Values from experiment

CrBr2 (C2/m, CrBr2 type, monoclinic, for Cr-Br) by measurement -> bond length 2.55 Å
K3Hg(NO2)4(NO3) (first nitrite ligand, shorter bond, for N-O) by measurement -> bond length 1.231 Å
MnCl2(H2O)4 (water H2O(3), first H, for O-H) by measurement -> bond length 0.959 Å
Mg2P2O7 (C2/m, β, thortveitite type, mean over six-coordinated metal site, for Mg-O, 368 K) by measurement -> bond length 2.07 Å
CuAsS (lautite, for S-As) by measurement -> bond length 2.26 Å
MgAl2O4 (Fd-3m, spinel, octahedral site, for Al-O, 1933 K) by measurement -> bond length 1.968 Å
Al2SiO5 (Pnnm, andalusite, five-coordinate Al, for Al-O) by measurement -> bond length 1.84 Å
PrOBr (to four Br in same layer, for Pr-Br) by measurement -> bond length 3.25 Å